Reported measurements

## VC0.88 (298 K)
Measured results
formation enthalpy: -101.7 kJ/mol

## NiTe (298 K)
Measured results
formation enthalpy: -39 kJ/mol

## (Mg(OH)2)3MgCl2(H2O)4 (298 K)
Measured results
formation enthalpy: -4699.3 kJ/mol

## I2O5
Measured results
formation enthalpy: -158.2 kJ/mol

## VO (Fm-3m, NaCl type, 298.15 K)
Measured results
formation enthalpy: -431.79 kJ/mol

## Rb2O3 (298 K)
Measured results
formation enthalpy: -508.7 kJ/mol

## SiO2 (chalcedony, 298.15 K)
Measured results
formation enthalpy: -909.11 kJ/mol

## Cd3P2 (298 K)
Measured results
formation enthalpy: -100.9 kJ/mol

## CuCN (298.15 K)
Measured results
formation enthalpy: 95.1 kJ/mol

## Cr5O12 (298 K)
Measured results
formation enthalpy: -2935.1 kJ/mol

## Co2Si (298 K)
Measured results
formation enthalpy: -117.2 kJ/mol

## LaPb2
Measured results
formation enthalpy: -180.8 kJ/mol